Values from experiment

formula	electron mobility (measured) [m²/(V s)]
C (P63/mmc, polycrystal, 2e+18 carriers per cm³, graphite, majority electrons, hot pressed and annealed, in the basal plane, Hall, 77 K)	5.82
Pb0.92Ge0.06Cr0.02Te (5e+18 carriers per cm³, n-type, Cr-doped, Hall, 4.2 K)	0.79
Cd0.23Hg0.77Te (film, 1.8e+16 carriers per cm³, n-type at 300 K, p-type at 40 K, MBE at 180 C, Hall, 300 K)	1.1
InAs (typical Hall-generator material, resistivity 5e-5 ohm m, Hall)	2
ZnS (pure, 300 K)	0.0165
GaAs (LEC, lightly Cr-doped, 300 K)	0.41
GaAs (F-43m, zincblende, 298 K)	1
GaN (hexagonal, 300 K)	0.12
PbS (pure, 300 K)	0.06
CdS (intrinsic, 300 K)	0.034
GaP (1e+14 carriers per cm³, Hall, 300 K)	0.017
HgTe (annealed in Hg vapour, Hall, 77 K)	7
C (Fd-3m, diamond, lightly doped)	0.18
Ge (intrinsic, 77 K)	3.6
GaAs (semi-insulating, Cr-doped, from mixed-conduction analysis, Hall, 298 K)	0.48
Si (pure, lattice-limited, 300 K)	0.145
GaP (293 K)	0.019
InAs0.28Sb0.72 (polycrystal, n-type, 273 K)	4
Cd3As2 (I41cd, α, tetragonal)	2.6
Ge (n-type, Sb-doped, net impurity 2.75e15 cm-3, Hall, 6.5 K)	1.8
CdS (P63mc, wurtzite, highest value, Hall, 300 K)	0.04
GaAs (film, n-type epitaxial layer, compensation ratio 77%, 77 K)	8.9
Ge (2e+13 carriers per cm³, high purity, n-type, 77 K)	3
HgTe (F-43m, polycrystal, 5.9e+17 carriers per cm³, zincblende, Hall, 77 K)	0.81